Experimental results

compound	Debye temperature (measured) [K]
MgO (calorimetric)	740
Ni (295 K)	390
Sb (approximate value, 0 to 300 K)	200
TaC0.95 (calorimetric)	489
MgO (Fm-3m, periclase, elastic)	946
NiSe2 (calorimetric)	297
Sb (from specific heat at half the Dulong-Petit value, calorimetric)	200
Ni (Debye fit to heat capacity where Cv is about half the Dulong-Petit value, calorimetric)	375